Measured properties

SiC (P63mc, (0001) face, 4H, with Ta) | experimental | Schottky barrier for electrons 1.1 eV